Measured properties

- Os (293 K): density (experimental) 22.7 g/cm³
- KAl3Si3O10(OH)2 (muscovite, mean value for mineral): density (experimental) 2.79 g/cm³
- BaKPO4 (Eu-doped): density (experimental) 4.14 g/cm³
- PbBr2 (orthorhombic, 298 K): density (experimental) 6.69 g/cm³
- K2(H2PO4)(H3P2O7) (C2/c, monoclinic): density (experimental) 2.21 g/cm³
- PrBr3: density (experimental) 5.28 g/cm³
- Ca3Al2(SiO4)3 (Ia-3d, grossular garnet, natural mineral): density (experimental) 3.65 g/cm³
- BaSO4 (Pnma, baryte, natural, about 2% Sr): density (experimental) 4.4644 g/cm³